Reported measurements

composition	cohesive energy (experimental) [eV per atom]
AlI3	2.46
WSe2	5.13
W (bcc)	8.9
Zr (enthalpy of sublimation)	6.07
Rn	0.2
O (solid, heat of atomization at 300 K or melting point, whichever lower)	2.6
ThCl4	4.75
Zn (standard sublimation enthalpy)	1.35